Measured properties

NbPd3 (β, oP24) was studied experimentally, and its unit cell equals a = 5.486 Å, b = 4.845 Å, c = 13.6 Å.
As measured, PbTiO3 (tetragonal, at the phase transformation temperature, 758 K) is found to have a unit cell of a = 3.953 Å, c = 4.019 Å.
As measured, Cu4SnS4 (β, orthorhombic) is found to have a unit cell of b = 7.681 Å.
As measured, CuY3SnS7 (hexagonal) is found to have a unit cell of a = 9.677 Å.
As measured, InSb (F-43m, powder, sphalerite, 293 K) is found to have a unit cell of a = 6.477 Å.
As measured, FePO4 (powder, olivine, electrochemically delithiated, trace residual Li) is found to have a unit cell of a = 9.821 Å, b = 5.791 Å, c = 4.78 Å.
As measured, GaTlSnS4 (α, monoclinic) is found to have a unit cell of a = 7.252 Å, b = 11.663 Å, c = 17.504 Å.
As measured, ZrSiO4 (I41/a, scheelite-type, high-pressure phase) is found to have a unit cell of a = 4.73 Å, c = 10.48 Å.
As measured, TiAl (P4/mmm, γ, L1_0, at 50 at.% Al) is found to have a unit cell of a = 4.016 Å.
As measured, MgAl2O4 (Fd-3m, spinel) is found to have a unit cell of a = 8.089 Å.
As measured, Pb6As2O7Cl4 (ecdemite) is found to have a unit cell of a = 10.8 Å, c = 25.62 Å.
Sr2Al(PO4)2(OH) (goedkenite) was studied experimentally, and its unit cell equals a = 8.45 Å, b = 5.74 Å, c = 7.26 Å.
As measured, Eu3TaO6 (Fm-3m, powder, (NH4)3FeF6 type) is found to have a unit cell of a = 8.309 Å.
As measured, Tl0.409Rb0.409Fe1.563Se2 (I4/m, powder, I4/m Fe-vacancy-ordered 245 phase, majority phase in phase-separated crystals, along c, 300 K) is found to have a unit cell of c = 14.335 Å.
As measured, TiO2 (I41/amd, powder, anatase, Eu-doped, mixed with rutile) is found to have a unit cell of a = 3.783 Å, c = 9.525 Å.
As measured, Ni0.2Mg0.8Fe2O4 (Fd-3m, powder, spinel, 298 K) is found to have a unit cell of a = 8.363 Å.
Tb3Ni7B2 (P63/mmc, 298 K) was studied experimentally, and its unit cell equals c = 14.335 Å.
As measured, BaAl2Si2O8 (celsian) is found to have a unit cell of a = 8.627 Å, b = 13.045 Å.
As measured, K (Im-3m, bcc, 293 K) is found to have a unit cell of a = 5.31 Å.
As measured, YbFeB4 (YCrB4 type, 298 K) is found to have a unit cell of a = 5.844 Å.
HoNiGe3 (SmNiGe3 type) was studied experimentally, and its unit cell equals a = 21.434 Å, b = 4.038 Å, c = 4.047 Å.
Zr0.85Ce0.15O2 (tetragonal, prefired sample, hydrothermally treated at 1400 C) was studied experimentally, and its unit cell equals a = 5.139 Å, c = 5.229 Å.
Pd was studied experimentally, and its unit cell equals a = 3.881 Å.
Pr2AlO3N (tetragonal) was studied experimentally, and its unit cell equals a = 3.715 Å, c = 12.6 Å.